Laboratory data

- Ir (polycrystal, 99.93% pure, vacuum annealed 1.5 h at 2000 C, 873 K): Vickers hardness (experimental) 129 kgf/mm²
- SiC (HV1, 298 K): Vickers hardness (experimental) 2450 kgf/mm²
- Pd (fully annealed, approximate): Vickers hardness (experimental) 42 kgf/mm²
- TaC (fcc, 50 g load): Vickers hardness (experimental) 1800 kgf/mm²
- BeAl2O4 (chrysoberyl, 1573 K): Vickers hardness (experimental) 600 kgf/mm²
- W0.16NbMoTa (Im-3m, polycrystal, bcc, laser cladding deposited): Vickers hardness (experimental) 476 kgf/mm²
- Pt (fcc, annealed, typical value, 298 K): Vickers hardness (experimental) 48 kgf/mm²
- Ca10(PO4)6(OH)2 (ceramic, apatite, sintered, >99.2%): Vickers hardness (experimental) 600 kgf/mm²
- Nb2C (P63/mmc, Fe2N type): Vickers hardness (experimental) 2123 kgf/mm²
- Fe3C (Pnma, cementite, structural constituent of steel): Vickers hardness (experimental) 1100 kgf/mm²
- Mo2C (cph (L'_3), 100 g load): Vickers hardness (experimental) 1610 kgf/mm²
- ZrSi2 (ceramic): Vickers hardness (experimental) 1060 kgf/mm²